Experimental results

[measured] AsS (at 589.6 nm, realgar): refractive index = 2.7